Reported measurements

## CuCaSiO4(H2O)2 (at 589 nm, stringhamite, middle principal value)
Experimental results
refractive index: 1.717

## FeCl2(H2O)2 (at 589 nm, greatest principal value)
Experimental results
refractive index: 1.703

## SiO2 (amorphous, fused quartz, visible)
Experimental results
refractive index: 1.46

## Ge (approximate, throughout 1800 to 23000 nm)
Experimental results
refractive index: 4

## GaAs (F-43m, at 900 nm, zincblende)
Experimental results
refractive index: 3.6

## (NH4)2Mg(CrO4)2(H2O)6 (at 480 nm, monoclinic, greatest principal value)
Experimental results
refractive index: 1.6799

## B(OH)3 (at 589 nm, sassolite, middle principal value)
Experimental results
refractive index: 1.461

## AgBr (at 12670 nm, cubic)
Experimental results
refractive index: 2.162